Hf (I) was studied experimentally, and its melting point equals 2500 K.